Measured properties

As measured, Hf (293 K) is found to have a thermal conductivity of 21 W/(m K).